{"formula": "CdTe (direct, 77 K)", "source": "experimental", "band gap [eV]": 1.6}
{"formula": "CuGaTe2 (direct, 298 K)", "source": "experimental", "band gap [eV]": 1.2}
{"formula": "Fe2O3 (R-3c, hematite, indirect)", "source": "experimental", "band gap [eV]": 2.2}
{"formula": "GaAs (direct, n-type, electroreflectance, 298 K)", "source": "experimental", "band gap [eV]": 1.4}
{"formula": "EuSe (Fm-3m, NaCl structure, 4f7 to 4f6(5d6s)1 gap)", "source": "experimental", "band gap [eV]": 1.8}
{"formula": "Zn2In2S5 (R3m, IIIa, direct, E perpendicular to c, reflection, 77 K)", "source": "experimental", "band gap [eV]": 2.6}
{"formula": "Mg2Si (from conductivity slope or optical absorption edge, not stated which, 298 K)", "source": "experimental", "band gap [eV]": 0.7}
{"formula": "NaCl (Fm-3m, rock salt, mostly low-temperature values)", "source": "experimental", "band gap [eV]": 8.8}
{"formula": "InP", "source": "experimental", "band gap [eV]": 1.4}
{"formula": "Bi2Fe4O9 (approximate value)", "source": "experimental", "band gap [eV]": 2.1}
{"formula": "SrNbO2N (n-type)", "source": "experimental", "band gap [eV]": 2.0}
{"formula": "SiC (P63mc, 2H, excitonic gap, 4 K)", "source": "experimental", "band gap [eV]": 3.3}
{"formula": "Ga0.84In0.16As0.68P0.32 (lattice matched to GaAs)", "source": "experimental", "band gap [eV]": 1.6}
{"formula": "NiO (low-temperature data where available)", "source": "experimental", "band gap [eV]": 4.3}
{"formula": "B (approximate value)", "source": "experimental", "band gap [eV]": 1.5}
{"formula": "Ba3InPbTaO9", "source": "experimental", "band gap [eV]": 1.5}
{"formula": "Al2O3 (film, ALD film about 20 nm thick, O 1s energy-loss onset)", "source": "experimental", "band gap [eV]": 6.5}
{"formula": "CuAlTe2", "source": "experimental", "band gap [eV]": 2.1}
{"formula": "SiC (F-43m, 3C, indirect, exciton gap)", "source": "experimental", "band gap [eV]": 2.4}
{"formula": "InP (p-type layer)", "source": "experimental", "band gap [eV]": 1.4}
{"formula": "CuInSe2", "source": "experimental", "band gap [eV]": 1.0}
{"formula": "FeS (troilite)", "source": "experimental", "band gap [eV]": 0.04}
{"formula": "TlInSe2 (indirect, 300 K)", "source": "experimental", "band gap [eV]": 1.2}
{"formula": "Cu2Mg0.6Zn0.4SnS4 (film, kesterite)", "source": "experimental", "band gap [eV]": 1.3}